[measured] TaN (hexagonal, 298 K): density = 13.7 g/cm³
[measured] K68Na13Ca36Ba1.5(AlO2)152(SiO2)520(H2O)700 (paulingite): density = 2.21 g/cm³
[measured] CdGd2S4 (I-43d, Th3P4 type): density = 5.76 g/cm³
[measured] Ca0.25Sr0.2Ba0.55Fe11.8La0.2O19 (P63/mmc, ceramic, magnetoplumbite): density = 5.43 g/cm³
[measured] SrDy2S4 (Pnma, CaFe2O4 type): density = 5.29 g/cm³
[measured] MgO (Fm-3m, rock salt, bulk density, 293 K): density = 3.579 g/cm³
[measured] Pt: density = 21.54 g/cm³
[measured] Li2ZrO3: density = 4.15 g/cm³